Cs3C60 (Pm-3n, A15, ambient pressure) by measurement -> Néel temperature 46 K
Mn0.813Ni0.187 by measurement -> Néel temperature 442 K